| Crystal | Eg (eV) |
|---|---|
| SrMg3SiN4 | 3.9 |
| Rb3Ta2AsS11 | 2.21 |